Laboratory data

- TaFeTe4 (β, after heating to 450 °C, coexisting with α phase): unit cell (experimental) c = 13.149 Å
- Hg2.86AsF6 (tetragonal): unit cell (experimental) a = 7.54 Å
- K2ZnO2 (orthorhombic): unit cell (experimental) a = 5.96 Å, b = 10.4 Å, c = 5.4 Å
- Pu2C3 (in equilibrium with PuC0.87): unit cell (experimental) a = 8.126 Å
- FeSiO3 (clinoferrosilite): unit cell (experimental) c = 5.23 Å
- Mn2Nb (P63/mmc, MgZn2 type (C14)): unit cell (experimental) a = 4.891 Å, c = 7.969 Å
- Th0.125WO3 (cubic tungsten bronze): unit cell (experimental) a = 3.83 Å
- FeCr2O4 (Fd-3m, chromite (spinel)): unit cell (experimental) a = 8.34 Å
- Zn0.73Ge0.27Fe0.54Mn1.46O4 (spinel): unit cell (experimental) a = 8.37 Å
- BaBiTe3: unit cell (experimental) a = 18.09 Å, b = 16.94 Å, c = 4.64 Å
- BaNb2O6 (high-temperature orthorhombic): unit cell (experimental) a = 7.88 Å, b = 12.215 Å, c = 10.292 Å
- Pd3V (I4/mmm, D022): unit cell (experimental) a = 3.847 Å, c = 7.753 Å
- LiFe5O8 (spinel type): unit cell (experimental) a = 8.31 Å
- DyAlSi (I41/amd, powder, α-ThSi2 type): unit cell (experimental) a = 4.125 Å, c = 14.408 Å
- W2C (hcp): unit cell (experimental) a = 2.97 Å, c = 4.72 Å
- Co(NH3)6(SO4)I (K2PtCl6 type): unit cell (experimental) a = 10.71 Å
- Cd43Sb57 (γ, simple hexagonal, quenched high-pressure phase, at 1 atm): unit cell (experimental) a = 3.182 Å, c = 2.939 Å
- Pd (Fm-3m, fcc): unit cell (experimental) a = 3.88 Å
- Co2B (tetragonal): unit cell (experimental) a = 5.016 Å, c = 4.22 Å
- CaB6 (Pm-3m, CaB6 type (D21)): unit cell (experimental) a = 4.15 Å
- CaTl (Pm-3m, B2): unit cell (experimental) a = 3.852 Å
- Al4C3 (R-3m, D71): unit cell (experimental) a = 3.33 Å, c = 24.94 Å
- AmSb (Fm-3m, NaCl type): unit cell (experimental) a = 6.24 Å
- Ca10(VO4)6(OH)2 (P63/m, apatite): unit cell (experimental) a = 9.741 Å
- Nb2N (hexagonal): unit cell (experimental) a = 3.058 Å
- Sn3N4 (Fd-3m, γ, spinel): unit cell (experimental) a = 9.037 Å
- Ag70Au10Sb20 (powder, Cu3Ti type): unit cell (experimental) a = 2.989 Å, b = 5.177 Å, c = 4.813 Å
- MgAl2O4 (Fd-3m, spinel): unit cell (experimental) a = 8.085 Å
- Zn(UO2)2(AsO4)2(H2O)10 (P42/n, meta-lodevite): unit cell (experimental) a = 7.16 Å, c = 17.2 Å
- Ca10.5(VO4)7 (R3c, powder, whitlockite-type): unit cell (experimental) a = 10.792 Å, c = 37.928 Å
- Bi7Ta3O18 (monoclinic): unit cell (experimental) a = 34.06 Å, b = 7.618 Å, c = 6.647 Å
- BaSO4 (orthorhombic, Pnma setting): unit cell (experimental) a = 8.884 Å, b = 5.458 Å, c = 7.153 Å